Measured properties

- NH4Ce(SO4)2(H2O)4: monoclinic angle β (measured) 97.28 °
- Pb2GeS4 (α, monoclinic): monoclinic angle β (measured) 114.4 °
- CoAsS (alloclasite): monoclinic angle β (measured) 90.03 °
- CdNa4(P3O9)2: monoclinic angle β (measured) 94.23 °
- GdIr3B2 (ErIr3B2 type): monoclinic angle β (measured) 91 °
- Ni0.4975Ti0.5025 (monoclinic martensite): monoclinic angle β (measured) 96.8 °
- Cs2La(NO3)5(H2O)2 (I2/a setting): monoclinic angle β (measured) 103.2 °
- RhSb2 (CoSb2 type): monoclinic angle β (measured) 116.82 °
- BaFeO2.5 (monoclinic, oxygen-vacancy-ordered): monoclinic angle β (measured) 98.81 °
- MgAl2(SO4)4(H2O)22 (pickeringite): monoclinic angle β (measured) 100.3 °
- CrNH4HP3O10 (β): monoclinic angle β (measured) 112.22 °
- CaK2P2O7: monoclinic angle β (measured) 104.03 °
- WO2: monoclinic angle β (measured) 120.7 °
- Al2O3 (θ (β-Ga2O3 type), A2/m setting): monoclinic angle β (measured) 104.5 °
- HNO3 (monoclinic): monoclinic angle β (measured) 90 °
- CsNbO3 (monoclinic): monoclinic angle β (measured) 93.3 °
- FeTiH2 (γ, monoclinic, approximate value): monoclinic angle β (measured) 97 °
- LiAlP2S6 (monoclinic): monoclinic angle β (measured) 94.399 °
- Tm2O2SO4 (powder): monoclinic angle β (measured) 107.42 °
- SmAgS2 (monoclinically distorted YbAgS2 type): monoclinic angle β (measured) 88.88 °
- AlKP2O7 (FeNaP2O7 (I) type): monoclinic angle β (measured) 106.69 °
- CsAg3S2 (KCu3S2 type): monoclinic angle β (measured) 113 °
- Mg9Si4O16F2 (clinohumite, 298 K): monoclinic angle β (measured) 100.83 °
- Na2CrO4(H2O)4 (monoclinic): monoclinic angle β (measured) 105.7 °